Experiment gives LiNO3(H2O)3 a thermal conductivity of 1.4 W/(m K).

Experiments find that InSb (298 K) has a thermal conductivity of 16 W/(m K).